Measured properties

formula & method & electronic permittivity \\
\hline
Si (intrinsic, long-wavelength limit of measured n squared, free-carrier contribution excluded) & experiment & 11.695 \\